{"formula": "SiC (CVD, at 273 or 293 K)", "source": "experimental", "thermal conductivity [W/(cm K)]": 1.6}
{"formula": "Ag (purity at least 99.9%, 80 K)", "source": "experimental", "thermal conductivity [W/(cm K)]": 4.71}